Experimental results

In the laboratory, Ca shows a pressure derivative of the bulk modulus of 3.2.
According to lab measurements, H2O (Pn-3m, ice VII, zero-pressure value extrapolated from high-pressure equation-of-state fit) has a pressure derivative of the bulk modulus of 4.15.
According to lab measurements, ThO2 has a pressure derivative of the bulk modulus of 5.4.
According to lab measurements, Pt has a pressure derivative of the bulk modulus of 5.2.
In the laboratory, ZnS (F-43m, sphalerite) shows a pressure derivative of the bulk modulus of 4.91.
According to lab measurements, Au has a pressure derivative of the bulk modulus of 6.39.
In the laboratory, Mg2SiO4 (spinel, isothermal) shows a pressure derivative of the bulk modulus of 4.1.
In the laboratory, (Mg0.85Fe0.11)2SiH0.16O4 (Fd-3m, hydrous ringwoodite (γ), hydrous, 1.0 wt% H2O, adiabatic, finite strain fit, 298 K) shows a pressure derivative of the bulk modulus of 5.3.
In the laboratory, PON (cristobalite-type, rough Birch-Murnaghan fit to all P-V data, including above the 12-20 GPa transition, 298 K) shows a pressure derivative of the bulk modulus of 2.6.
In the laboratory, AgCl (cerargyrite, isothermal) shows a pressure derivative of the bulk modulus of 6.
In the laboratory, Au shows a pressure derivative of the bulk modulus of 6.
In the laboratory, Sn shows a pressure derivative of the bulk modulus of 5.2.
According to lab measurements, FeO (6-coordinate) has a pressure derivative of the bulk modulus of 4.9.
In the laboratory, ZnTe (F-43m, powder, zinc blende, 298 K) shows a pressure derivative of the bulk modulus of 3.6.
In the laboratory, SiC (moissanite) shows a pressure derivative of the bulk modulus of 4.1.
In the laboratory, Hf (α) shows a pressure derivative of the bulk modulus of 3.95.
In the laboratory, Ta shows a pressure derivative of the bulk modulus of 3.25.
According to lab measurements, CaMgSi2O6 (clinopyroxene, adiabatic modulus, uncertainty 1.8) has a pressure derivative of the bulk modulus of 4.5.
According to lab measurements, CaMgSi2O6 (clinodiopside, isothermal) has a pressure derivative of the bulk modulus of 4.5.
In the laboratory, TlBr shows a pressure derivative of the bulk modulus of 5.4.
According to lab measurements, RbCl has a pressure derivative of the bulk modulus of 5.62.
According to lab measurements, Cu2O has a pressure derivative of the bulk modulus of 3.5.
According to lab measurements, RbCl (NaCl structure, from pressure derivatives of single-crystal elastic constants) has a pressure derivative of the bulk modulus of 5.48.
According to lab measurements, CaF2 (295.5 K) has a pressure derivative of the bulk modulus of 6.26.